Laboratory data

According to lab measurements, Ag2MnSnS4 (monoclinic) has a band gap of 2.0 eV. In the laboratory, AlN (film, approximate, bandgap-related spectral feature, reflectance difference spectroscopy) shows a band gap of 6.1 eV. In the laboratory, SnS2 (direct, 298 K) shows a band gap of 2.2 eV. According to lab measurements, SiC (alpha, indirect, optical absorption, 300 K) has a band gap of 2.86 eV. According to lab measurements, AlN (300 K) has a band gap of 6.23 eV. In the laboratory, GaAs0.86Sb0.14 (polycrystal, photoconductivity, 210 K) shows a band gap of 1.24 eV. In the laboratory, Sr2Nb2O7 (powder) shows a band gap of 4.0 eV. According to lab measurements, Bi0.6Sb1.4Te3 (300 K) has a band gap of 0.2 eV. According to lab measurements, Sn20.5As22I8 (298 K) has a band gap of 0.45 eV. In the laboratory, Sc2O3 shows a band gap of 6.0 eV. According to lab measurements, CdS (P63mc, wurtzite) has a band gap of 2.59 eV. In the laboratory, Ba2Bi3Nb2O11Cl (Sillén-Aurivillius perovskite (n = 2)) shows a band gap of 2.6 eV. According to lab measurements, Cu2ZnSnSe4 (direct) has a band gap of 1.0 eV. In the laboratory, MoO3 (crystalline counterpart of passive film) shows a band gap of 2.9 eV. According to lab measurements, PbFe12O19 has a band gap of 2.3 eV. In the laboratory, WO3 shows a band gap of 2.62 eV.